Measured properties

| composition | elastic constant C11 [GPa], experimental |
|---|---|
| Pb0.939Tl0.061 (77 K) | 53 |
| Th (80 K) | 78 |
| SnTe (cubic, 300 K) | 104 |
| Ag (cubic, adiabatic, 298 K) | 122 |
| B5.6C (298 K) | 543 |
| CsI (Pm-3m, B2, 298 K) | 25 |
| Ba2NaNb5O15 | 239 |
| MnO (400 K) | 217 |
| Y3Fe5O12 | 269 |
| Mg2Sn (Fm-3m) | 82 |
| CoSO4(H2O)7 (monoclinic, 298 K) | 34 |
| Be3Al2Si6O18 (hexagonal, 298 K) | 308 |